Values from experiment

## CuCl
Lab-measured results
zone-centre LO phonon: 216 cm⁻¹

## AlN (P63mc, wurtzite, E1, 298 K)
Lab-measured results
zone-centre LO phonon: 895 cm⁻¹